Reported measurements

Zn0.6Fe0.4S (F-43m, at 589 nm, sphalerite) by measurement -> refractive index 2.5
Be2BO3(OH) (at 589 nm, hambergite, greatest principal value) by measurement -> refractive index 1.62
CaF2 (at 12000 nm) by measurement -> refractive index 1.2299
Pb0.93La0.07(Zr0.65Ti0.35)0.9825O3 (ceramic, at 550 nm, 300 K) by measurement -> refractive index 2.55
Al2O3 (at 589 nm, corundum, sapphire, greatest principal value) by measurement -> refractive index 1.768
TeO2 (at 589 nm, tellurite, least principal value) by measurement -> refractive index 2
CdS (polycrystal, at 10000 nm, 298 K) by measurement -> refractive index 2.23
KNbO3 (at 1064.2 nm, along a) by measurement -> refractive index 2.22